FeSi (cubic, theoretical density) | measured | density 6.09 g/cm³
UAs (Fm-3m, NaCl type) | measured | density 10.77 g/cm³
Pb5Sn3Sb2S14 (P-1, franckeite, calculated from X-ray cell) | measured | density 5.88 g/cm³
Cr4B (Fddd, orthorhombic, D1f type, calculated from lattice constants) | measured | density 6.24 g/cm³
Ru (hcp, 293 K) | measured | density 12.2 g/cm³
CuSO4(H2O)5 | measured | density 2.2895 g/cm³
Ga (rounded value, 298 K) | measured | density 5.9 g/cm³
Cs2O2 (orthorhombic) | measured | density 4.74 g/cm³
CrPO4(H2O)6 (287 K) | measured | density 2.12 g/cm³
Dy2O3 (body-centred cubic) | measured | density 8.15 g/cm³
KAlSi3O8 (synthetic high-temperature alkali feldspar, specific gravity) | measured | density 2.553 g/cm³
Na2Sr2Al2(PO4)F9 (P21/c, boggildite, measured specific gravity) | measured | density 3.66 g/cm³
CuFe2O4 (spinel, slow cooled) | measured | density 5.35 g/cm³
CaHAsO4(H2O) (Pbcn, haidingerite) | measured | density 2.971 g/cm³
GaSb (300 K) | measured | density 5.613 g/cm³
CaB3O4(OH)3(H2O) (colemanite) | measured | density 2.423 g/cm³
Te (hexagonal, specific gravity, depends on preparation method) | measured | density 6.31 g/cm³
CuAl2O4 (Fd-3m, spinel) | measured | density 4.625 g/cm³
Cu2GeSe3 (tetragonal, 300 K) | measured | density 5.63 g/cm³
Ba2Fe14O22 (Y-type hexagonal ferrite) | measured | density 5.39 g/cm³
Cr2O3 | measured | density 5.2 g/cm³
Cr2O3 (R-3c, corundum structure) | measured | density 5.18 g/cm³
ZnBr2 (298 K) | measured | density 4.2 g/cm³
Ru2Si3 (Pbcn, orthorhombic, Ru2Si3 type) | measured | density 6.95 g/cm³
Na4(AlSi3O8)3Cl (marialite) | measured | density 2.5 g/cm³
RbHSO4 (289 K) | measured | density 2.892 g/cm³
Cu2As2O7(H2O)3 | measured | density 3.65 g/cm³
Cu2CoGeSe4 (orthorhombic) | measured | density 5.594 g/cm³
Pt (298 K) | measured | density 21.37 g/cm³
CsF (Fm-3m, NaCl structure) | measured | density 4.627 g/cm³
Mn (Im-3m, δ, body-centered cubic, 1416 K) | measured | density 6.28 g/cm³
SiC (P63mc, 6H, theoretical full density) | measured | density 3.211 g/cm³